Measured properties

Experiment gives NaMnPO4 (Pnma, natrophilite, natural mineral) a density of 3.41 g/cm³.